As measured, GaSb (component II, for Fe, 773 to 923 K) is found to have a diffusion prefactor D0 of 500 cm²/s.
Co0.7Ni0.3 (for Co) was studied experimentally, and its diffusion prefactor D0 equals 0.155 cm²/s.